Measured properties

Researchers measured Ti (Im-3m, β (bcc), high-temperature range of non-Arrhenius data, single-process fit, for Fe, 1673 to 1923 K) and found that its diffusion prefactor D0 is 0.073 cm²/s.
When Ti (Im-3m, β (bcc), for H) is measured, the diffusion prefactor D0 is 0.002 cm²/s.
When Zr (α, N composition range varies with temperature, for N, 1623 to 2023 K) is measured, the diffusion prefactor D0 is 0.3 cm²/s.
When Fe (0.02 wt% C, for C, 238 to 473 K) is measured, the diffusion prefactor D0 is 0.02 cm²/s.
When Fe (for H, 473 to 1053 K) is measured, the diffusion prefactor D0 is 0.0014 cm²/s.
When Cd0.74Mn0.26Te (Cd-saturated vapour, for Cd, 723 to 1073 K) is measured, the diffusion prefactor D0 is 2.43 cm²/s.
When Zr0.48Nb0.52C0.8 (for Nb, 2500 to 3100 K) is measured, the diffusion prefactor D0 is 51 cm²/s.
When GaSb (labelled II of two, for Fe, 773 to 923 K) is measured, the diffusion prefactor D0 is 500 cm²/s.